Experimental results

SnO2 (tetragonal) was studied experimentally, and its density equals 6.9 g/cm³. As measured, ZnCO3 (smithsonite, mean specific gravity of gem material) is found to have a density of 4.35 g/cm³. Tl2O (rhombohedral) was studied experimentally, and its density equals 10.36 g/cm³. Ag5SbS4 (stephanite) was studied experimentally, and its density equals 6.2 g/cm³. BaTiSi3O9 (P-6c2, benitoite) was studied experimentally, and its density equals 3.7 g/cm³. Al(PO3)3 (cubic) was studied experimentally, and its density equals 2.71 g/cm³. As measured, KPrSiS4 (monoclinic, X-ray density) is found to have a density of 3.161 g/cm³. As measured, LiGaGe2Se6 (orthorhombic, 93 K) is found to have a density of 4.384 g/cm³. As measured, Cr3Si is found to have a density of 6.4 g/cm³. As measured, ZrC (Fm-3m, powder, NaCl type, 301 K) is found to have a density of 6.612 g/cm³. Er (hcp) was studied experimentally, and its density equals 9.045 g/cm³. MnSO4(H2O)7 (monoclinic, 277 K) was studied experimentally, and its density equals 1.846 g/cm³. MnWO4 (P2/c, huebnerite) was studied experimentally, and its density equals 7.18 g/cm³. CuSeO3(H2O)2 (P21/c, clinochalcomenite) was studied experimentally, and its density equals 3.28 g/cm³. As measured, NaHSi2O5(H2O) (Fdd2, grumantite) is found to have a density of 2.21 g/cm³. As measured, Y(OH)3 is found to have a density of 3.9 g/cm³.